Experimental results

Experiments find that SiC (P63mc, 6H) has a formation enthalpy of -63.5 kJ/mol.
Experiment gives FeSO4 (orthorhombic) a formation enthalpy of -928 kJ/mol.
Experiment gives PrO1.717 (298 K) a formation enthalpy of -938.56 kJ/mol.
Experiment gives NaH a formation enthalpy of -59.9 kJ/mol.
Experiment gives FeS (iron-rich pyrrhotite, α, 298 K) a formation enthalpy of -95.4 kJ/mol.
Experiments find that Ca3Al2Si3O12 (Ia-3d, grossular, assessed for consistency with phase equilibria, 298 K) has a formation enthalpy of -6632.9 kJ/mol.
Experiments find that Sb2O3 (Pccn, valentinite, 298 K) has a formation enthalpy of -708.6 kJ/mol.
Experiments find that Hg2F2 (tetragonal, 298 K) has a formation enthalpy of -485.3 kJ/mol.
Experiments find that EuC2 (298 K) has a formation enthalpy of -38.3 kJ/mol.
Experiment gives NiSn (298 K) a formation enthalpy of -62.7 kJ/mol.
Experiments find that BeSO4 (tetragonal, 298 K) has a formation enthalpy of -1205.2 kJ/mol.
Experiment gives BiI3 (298 K) a formation enthalpy of -150.7 kJ/mol.